Laboratory data

formula	linear thermal expansion coefficient (lab-measured) [10⁻⁶/K]
Mo (bcc, 293 to 1873 K)	6.65
SiO2 (β quartz, mean from room temperature, includes α-β transition, 298 to 848 K)	27.8
Mn (β, 998 to 1273 K)	43
Os (hexagonal, along c, 100 K)	4.31